Measured properties

La2O2Bi3AgS6 (P4/nmm, polycrystal, 298 K) | experimental | unit cell a = 4.06 Å, c = 19.34 Å